Measured properties

## Nd2Ce2O7 (ceramic, C-type rare earth structure)
Experimental results
unit cell: a = 10.99 Å

## Eu2O2S (hexagonal)
Experimental results
unit cell: a = 3.87 Å, c = 6.68 Å